Values from experiment

| compound | superconducting temperature [K], measured |
|---|---|
| Sn (white tin (tetragonal)) | 3.73 |
| BSr2Ca3Cu4O11 (tetragonal) | 110 |
| Hg (solid, isotopically enriched, average atomic mass 203.4) | 4.146 |
| Tl (film, condensed thin film) | 2.64 |